| composition | Young's modulus [GPa], experimental |
|---|---|
| Ni (polycrystal, nanocrystalline, 17 nm grains, ball-milled, fully dense) | 217 |
| Mg2Al4Si5O18 (ceramic, cordierite, hot pressed) | 140 |
| Ta (polycrystal) | 193.9 |
| Cr2TiAlC2 (ceramic) | 315 |
| ZnSe (cubic) | 67.2 |
| WS2 (5-10 layers, in the basal plane) | 236 |
| Al2O3 (ceramic, density 3.8 g/cm3, 293 K) | 350 |
| NbCr2 (Laves) | 220 |
| As2S3 (amorphous) | 15.861 |
| Mo (polycrystal, bcc, drawn fibre, 25 um diameter, tensile) | 329 |
| Nd2Ce2O7 (ceramic, C-type rare earth structure, 94.6% dense pellet, likely corrected to full density) | 126 |
| Al2O3 (sapphire, along c) | 470 |
| Zn (hexagonal) | 104.5 |
| Ni (1273 K) | 147.1 |
| Th (low reliability, 298 K) | 72.8 |
| Fe (along [111]) | 272.7 |